Measured properties

Q: What core-level binding energy has been measured for WO3 (powder, monoclinic, 4f5/2, W6+ component, annealed in N2, slightly reduced surface, for W)?
A: 37.6 eV.

Task: give the experimental result for CuSO4 (powder, O 1s, for O, 300 K).
Answer: core-level binding energy 532 eV

Task: give the experimental result for I (M3 (3p3/2), for I).
Answer: core-level binding energy 875 eV

Q: What core-level binding energy has been measured for Al2O3 (approximate, for Al)?
A: 74.6 eV.